formula, source, defect level above the valence band [eV]
"Ge (donor, +/0, substitutional, for Au)", lab-measured, 0.04
"GaN (acceptor, -/0 transition, Ga site, for Cd)", lab-measured, 0.55